Experimental results

BeO (ceramic, 99.5% beryllia, 348 K) by measurement -> thermal conductivity 197 W/(m K)
LaS (73 K) by measurement -> thermal conductivity 21 W/(m K)
SiO2 (amorphous, vitreous silica, 600 K) by measurement -> thermal conductivity 1.74 W/(m K)
K (electronic part, phonon-limited, high-temperature value above Debye temperature) by measurement -> thermal conductivity 100 W/(m K)
TlCl (273 K) by measurement -> thermal conductivity 0.962 W/(m K)
AlN (ceramic, sintered with Y2O3 additive, 1900 C, 3 h) by measurement -> thermal conductivity 218 W/(m K)
Al (373 K) by measurement -> thermal conductivity 240 W/(m K)
SiC (ceramic, α, unirradiated, commercial, 3.5% porosity, 298 K) by measurement -> thermal conductivity 160 W/(m K)
HgCl2 (polycrystal, pressed compact, 273 K) by measurement -> thermal conductivity 1.05 W/(m K)
AlAs0.56Sb0.44 (film, lattice-matched to InP, 300 K) by measurement -> thermal conductivity 4.2 W/(m K)
MgO by measurement -> thermal conductivity 56.975 W/(m K)
PbTe (2e+18 carriers per cm³, p-type, 273 K) by measurement -> thermal conductivity 2.4 W/(m K)
Ga2O3 (β, undoped, along [001], 298 K) by measurement -> thermal conductivity 17.6 W/(m K)
Sn (A5, 273 K) by measurement -> thermal conductivity 72 W/(m K)
Y2.97Nd0.03Al5O12 (ceramic, 1.0 at% Nd-doped YAG, transparent ceramic) by measurement -> thermal conductivity 9.7 W/(m K)
BeO (ceramic, approximate typical value, dense, fine-grained, 773 K) by measurement -> thermal conductivity 70 W/(m K)
Bi2Sr2Ca2Cu3O10 (ceramic, Bi-2223, sintered, 150 K) by measurement -> thermal conductivity 3.3 W/(m K)
Al2O3 (sapphire, approximate value) by measurement -> thermal conductivity 30 W/(m K)
FeTiO3 (ilmenite, average of literature measurements, mostly 20-35 C, 298 K) by measurement -> thermal conductivity 1.9 W/(m K)
Al2O3 (ceramic, 99% pure, density 3.83 g/cm3, 293 K) by measurement -> thermal conductivity 29.3 W/(m K)
SiO2 (quartz, unirradiated, 12 K) by measurement -> thermal conductivity 1200 W/(m K)
H2O (ice) by measurement -> thermal conductivity 1.97 W/(m K)
BeO (polycrystal, pure, hot pressed, 311 K) by measurement -> thermal conductivity 218 W/(m K)
TiO2 (P42/mnm, rutile, along c, 20 K) by measurement -> thermal conductivity 1000 W/(m K)
Ba8Ga16Sn30 (I-43m, clathrate-VIII, p-type, 298 K) by measurement -> thermal conductivity 0.7 W/(m K)
SiC (β, approximate, 1503 K) by measurement -> thermal conductivity 13 W/(m K)
SiC (ceramic, pressureless sintered, approximate) by measurement -> thermal conductivity 100 W/(m K)
Si3N4 (ceramic, hot-pressed) by measurement -> thermal conductivity 24 W/(m K)
BaTiO3 (300 K) by measurement -> thermal conductivity 2.68 W/(m K)
Bi (293 K) by measurement -> thermal conductivity 7.86 W/(m K)
ZrB2 (hexagonal) by measurement -> thermal conductivity 58 W/(m K)
BeO (ceramic, α, 99.5% BeO, 2.90 g/cm3, 673 K) by measurement -> thermal conductivity 83.7 W/(m K)